- As2O3 (Fd-3m, arsenolite): density (measured) 3.89 g/cm³